Laboratory data

[measured] Al2O3 (ceramic, 99.5% Al2O3 ceramic): Young's modulus = 390 GPa
[measured] PbNb2O6 (ceramic, poled ceramic, along poling axis): Young's modulus = 60 GPa
[measured] SiC (α, whisker): Young's modulus = 485 GPa
[measured] Sm0.91Y0.09S (Fm-3m, NaCl type, along [111]): Young's modulus = 69.74 GPa
[measured] Ta4AlC3: Young's modulus = 324 GPa
[measured] Er (293 K): Young's modulus = 73.3 GPa
[measured] Cu (cold-worked, 293 K): Young's modulus = 126 GPa
[measured] C (graphite, graphite whisker, extensional modulus along its length, along whisker axis): Young's modulus = 800 GPa